Experimental results

Measurements on Ni ((110) face, initial heat, vanishing coverage, dissociative, for H2) yield a heat of adsorption of 90 kJ/mol.